Reported measurements

In the laboratory, SiO2 (amorphous, film, thermally grown) shows a breakdown field of 10 MV/cm.

In the laboratory, ZrO2 (ceramic) shows a breakdown field of 0.11 MV/cm.

According to lab measurements, BN (ceramic, dielectric strength) has a breakdown field of 0.38 MV/cm.

In the laboratory, AlN (ceramic) shows a breakdown field of 0.51 MV/cm.

In the laboratory, Si3N4 (amorphous, film) shows a breakdown field of 1 MV/cm.

In the laboratory, SiC (F-43m, 3C, 298 K) shows a breakdown field of 1.4 MV/cm.

According to lab measurements, SiC (4H, 300 K) has a breakdown field of 2.7 MV/cm.

According to lab measurements, Al2O3 (amorphous, film, solution-processed AlxOy, annealed at 350 C) has a breakdown field of 2.8 MV/cm.